Experimental results

- Bi12GeO20 (at 632.8 nm, r41): Pockels coefficient (experimental) 3.67 pm/V
- LiNbO3 (at 630 nm, r22): Pockels coefficient (experimental) 6.7 pm/V
- PbZn0.2933Nb0.5867Ti0.12O3 (at 633 nm, tetragonal, effective rc = r33-(no/ne)^3 r13, low-frequency (unclamped), poled): Pockels coefficient (experimental) 165 pm/V
- K0.475Na0.475Li0.05Nb0.95Bi0.05O3 (ceramic, effective linear coefficient r_c, poled, hot-pressed, 298 K): Pockels coefficient (experimental) 121 pm/V